Experimental results

compound	density (experimental) [g/cm³]
CdCrO4	4.5
Pb3As4S9 (baumhauerite, triclinic)	5.24
CaO (Fm-3m, lime, 298 K)	3.346
MgBr2 (298 K)	3.7
ZnS (Ag-doped)	4.09
Ag2S (293 to 298 K)	7.3
CaTiO3 (perovskite)	4.036
CrK(SO4)2(H2O)12 (298 K)	1.83